Laboratory data

Experiments find that La3Ga5SiO14 (langasite, along a) has a linear thermal expansion coefficient of 5.63 10⁻⁶/K.
Experiments find that ZrO2 (β, constant coefficient, referenced to 293 K) has a linear thermal expansion coefficient of 12 10⁻⁶/K.
Experiments find that InN (P63mc, wurtzite, in the basal plane, 260 K) has a linear thermal expansion coefficient of 3.75 10⁻⁶/K.
Experiment gives LiCl (273 to 350 K) a linear thermal expansion coefficient of 40.6 10⁻⁶/K.
Experiments find that La3Ga5SiO14 (langasite, along a) has a linear thermal expansion coefficient of 5.1 10⁻⁶/K.
Experiment gives W (fibre, 50-500 um diameter) a linear thermal expansion coefficient of 5 10⁻⁶/K.
Experiments find that Al2O3 (R-3c, corundum, in the basal plane, 773 K) has a linear thermal expansion coefficient of 7.1 10⁻⁶/K.
Experiment gives MnAl2O4 (298 to 1273 K) a linear thermal expansion coefficient of 7.18 10⁻⁶/K.
Experiments find that Zr (α, along c, 473 K) has a linear thermal expansion coefficient of 8.923 10⁻⁶/K.
Experiments find that Ce2O2S (hexagonal) has a linear thermal expansion coefficient of 11.5 10⁻⁶/K.
Experiment gives SiO2 (amorphous, 473 K) a linear thermal expansion coefficient of 0.518 10⁻⁶/K.
Experiments find that SiC (fiber) has a linear thermal expansion coefficient of 5.2 10⁻⁶/K.
Experiments find that C (Fd-3m, diamond, CVD) has a linear thermal expansion coefficient of 1.3 10⁻⁶/K.
Experiment gives Mn (γ) a linear thermal expansion coefficient of 14.8 10⁻⁶/K.
Experiment gives WC (mean coefficient, along a, 278 K) a linear thermal expansion coefficient of 5.22 10⁻⁶/K.
Experiment gives BN (hexagonal, pyrolytic, along a) a linear thermal expansion coefficient of 3 10⁻⁶/K.
Experiment gives Au (fcc, 600 K) a linear thermal expansion coefficient of 15.4 10⁻⁶/K.
Experiments find that Mg2TiO4 (298 K) has a linear thermal expansion coefficient of 8.3 10⁻⁶/K.
Experiment gives Kr (solid, 60 K) a linear thermal expansion coefficient of 301 10⁻⁶/K.
Experiments find that Tl (273 to 373 K) has a linear thermal expansion coefficient of 30 10⁻⁶/K.
Experiments find that MgF2 (P42/mnm, rutile, mean, one-third of volume expansion) has a linear thermal expansion coefficient of 11 10⁻⁶/K.
Experiments find that Pt (Fm-3m, fcc, 293 K) has a linear thermal expansion coefficient of 8.82 10⁻⁶/K.
Experiments find that Zr (nominal average value) has a linear thermal expansion coefficient of 5.6 10⁻⁶/K.
Experiments find that La0.8Sr0.2Co0.2Fe0.8O3 (perovskite, temperature range not clearly stated) has a linear thermal expansion coefficient of 15.4 10⁻⁶/K.